composition	Schottky barrier for electrons (measured) [eV]
Ge (n-type; average where reported values spread, with Fe, 300 K)	0.42
Ga2O3 (C2/m, 1.1e+17 carriers per cm³, β, n-type, ideality factor 1.03, with Pt)	1.58